By experiment, one obtains for NaAlSiO4 (metastable congruent melting, 1750 K) a heat of fusion of 49 kJ/mol. Measurements on HI yield a heat of fusion of 3.02 kJ/mol. By experiment, one obtains for MgCl2 (hexagonal) a heat of fusion of 43.1 kJ/mol. By experiment, one obtains for KI (cubic) a heat of fusion of 24 kJ/mol. Measurements on KOH yield a heat of fusion of 8.283 kJ/mol. Measurements on Al (fcc) yield a heat of fusion of 10.5 kJ/mol. By experiment, one obtains for SrBr2 a heat of fusion of 10.125 kJ/mol. By experiment, one obtains for Ca2Al2SiO7 a heat of fusion of 155.9 kJ/mol. By experiment, one obtains for Zn a heat of fusion of 7.29 kJ/mol. Measurements on RbF yield a heat of fusion of 22.88 kJ/mol. By experiment, one obtains for Cr a heat of fusion of 20 kJ/mol. Measurements on SbCl5 yield a heat of fusion of 10 kJ/mol. Measurements on As2O3 (monoclinic) yield a heat of fusion of 18.41 kJ/mol. Measurements on MoCl5 yield a heat of fusion of 19 kJ/mol. Measurements on HBr (solid) yield a heat of fusion of 2.406 kJ/mol. Measurements on Cs2S2O7 yield a heat of fusion of 19.5 kJ/mol. Measurements on H3PO4 yield a heat of fusion of 12.98 kJ/mol. Measurements on TeCl4 yield a heat of fusion of 18.887 kJ/mol. By experiment, one obtains for Au a heat of fusion of 12.67 kJ/mol. Measurements on SeO2 yield a heat of fusion of 29 kJ/mol. By experiment, one obtains for Al2O3 (α (corundum)) a heat of fusion of 111.1 kJ/mol. By experiment, one obtains for Cd (hcp) a heat of fusion of 6.4 kJ/mol. By experiment, one obtains for NO (solid) a heat of fusion of 2.31 kJ/mol. By experiment, one obtains for Ca2P2O7 a heat of fusion of 100.9 kJ/mol.